Experimental results

Researchers measured SmCo10SiC0.5 (I41/amd, BaCd11 type) and found that its Curie temperature is 670 K. When Li0.388Ni0.612O is measured, the Curie temperature is 210 K. Researchers measured UP0.75S0.25 and found that its Curie temperature is 100 K. Researchers measured KFeCr(CN)6(H2O)2 (film, electrochemically deposited film) and found that its Curie temperature is 65 K. When Tb is measured, the Curie temperature is 218 K. Researchers measured Nd1.11Fe4B4 and found that its Curie temperature is 14 K. When Ce0.6Nd0.4Al2 (in a field of 19 kOe) is measured, the Curie temperature is 27 K. Researchers measured La0.7Ca0.3MnO3 and found that its Curie temperature is 228 K.